{"formula": "Gd (hexagonal, along c)", "source": "lab-measured", "Curie-Weiss temperature [K]": 317}
{"formula": "UGaCo (polycrystal, modified Curie-Weiss fit)", "source": "lab-measured", "Curie-Weiss temperature [K]": 53}
{"formula": "Cs2MnNiF6 (12R)", "source": "lab-measured", "Curie-Weiss temperature [K]": -78}
{"formula": "Gd (α, polycrystal or average)", "source": "lab-measured", "Curie-Weiss temperature [K]": 317}
{"formula": "La13Cu9V4O38.5 (P63/m, fit above 280 K)", "source": "lab-measured", "Curie-Weiss temperature [K]": -389}
{"formula": "DyRhIn5 (P4/mmm, HoCoGa5 type, Curie-Weiss fit above 150 K, 0.1 T, along [100])", "source": "lab-measured", "Curie-Weiss temperature [K]": -51}
{"formula": "In0.96Mn0.04N (film)", "source": "lab-measured", "Curie-Weiss temperature [K]": -4.5}
{"formula": "MnSc2S4 (spinel)", "source": "lab-measured", "Curie-Weiss temperature [K]": -23}